Laboratory data

When Sr0.50Ba0.50Nb2O6 (in the basal plane) is measured, the refractive index is 2.3123. Researchers measured PbCO3 (at 589 nm, cerussite, middle principal value) and found that its refractive index is 2.0763. When BN (hexagonal, wavelength between 540 and 590 nm, in the basal plane) is measured, the refractive index is 2.2. When Mg2B2O5(H2O) (at 589 nm, ascharite, greatest principal value) is measured, the refractive index is 1.65. Researchers measured AgGaS2 (at 633 nm, along c) and found that its refractive index is 2.505. When CaSO4 is measured, the refractive index is 1.57. When Na2Co(CNS)4(H2O)8 (at 589 nm, julienite, along c) is measured, the refractive index is 1.645. When Ba2Al2O5(H2O)5 (at 589 nm, greatest principal value) is measured, the refractive index is 1.676. When NaMg(SO4)(OH)(H2O)2 (P21/m, at 589 nm, uklonskovite, greatest principal value) is measured, the refractive index is 1.5. Researchers measured Si (at 600 nm) and found that its refractive index is 3.94. When Ca2Al2.58Fe0.42Si3O12(OH) (at 589 nm, epidote, greatest principal value) is measured, the refractive index is 1.7344. When ZrSiO4 (I41/amd, at 589 nm, zircon, mean over optical directions) is measured, the refractive index is 1.94.